Q: What melting point has been measured for Li2In2SiS6 (monoclinic, congruent)?
A: 858 °C.

Task: give the experimental result for Ni10P3Sn (congruent, approximate).
Answer: melting point 1010 °C

Task: give the experimental result for Al (commercial purity).
Answer: melting point 657 °C

Task: give the experimental result for CsBr (simple cubic).
Answer: melting point 636 °C

Q: What melting point has been measured for S (approximate value)?
A: 115 °C.

Q: What melting point has been measured for BeO (ceramic, hcp, 99.8% pure)?
A: 2570 °C.

Task: give the experimental result for Ti (99.9% purity).
Answer: melting point 1670 °C

Task: give the experimental result for U (Im-3m, γ, bcc).
Answer: melting point 1130 °C

Q: What melting point has been measured for Al2Au (congruent)?
A: 1061 °C.

Q: What melting point has been measured for SrAl2 (incongruent)?
A: 936 °C.

Q: What melting point has been measured for BaSiO3 (rhombic)?
A: 1605 °C.

Task: give the experimental result for PdCl2 (decomposes at the same temperature).
Answer: melting point 680 °C

Q: What melting point has been measured for GeTe (off-stoichiometric compound, 50.61 at% Te)?
A: 724 °C.

Q: What melting point has been measured for Fe2SiO4 (Pnma, fayalite)?
A: 1217 °C.

Q: What melting point has been measured for AlP (zincblende)?
A: 2550 °C.

Task: give the experimental result for XeOF4 (solid).
Answer: melting point -46.2 °C

Task: give the experimental result for Pt (face centered cubic).
Answer: melting point 1772 °C

Task: give the experimental result for Fe3Sb2.
Answer: melting point 1014 °C

Task: give the experimental result for Re2O7.
Answer: melting point 300 °C

Q: What melting point has been measured for Br2O (solid, melts with decomposition)?
A: -17.5 °C.

Task: give the experimental result for WCl5.
Answer: melting point 248 °C

Task: give the experimental result for GaP.
Answer: melting point 1457 °C

Q: What melting point has been measured for KF (Fm-3m, B1)?
A: 857 °C.

Task: give the experimental result for NH2OH(HCl) (monoclinic).
Answer: melting point 151 °C